Values from experiment

| formula | melting point [°C], lab-measured |
|---|---|
| IrSb3 (Im-3, skutterudite, incongruent (peritectic temperature)) | 1141 |
| TaB2 (congruent) | 3037 |
| NaCl(H2O)2 (hydrohalite, incongruent) | 0.1 |
| SiO2 (P213, β-cristobalite) | 1728 |
| Ta | 2950 |
| VC0.88 | 2650 |
| CdGa3PrS7 (tetragonal) | 925 |
| LaAl4 | 1220 |
| TaB | 3090 |
| ZrI4 (under 6.3 atm) | 499 |
| Si2F6 | -18.6 |
| LiF (cubic) | 845 |
| TiO2 | 1842 |
| RbSn2Cl5 | 231 |
| Ag3AuS2 | 755 |
| CdS (maximum melting point) | 1475 |